| Material | Eg (eV) |
|---|---|
| Cs2ZnSn3Se8 | 2.12 |
| ZnS2 | 2.7 |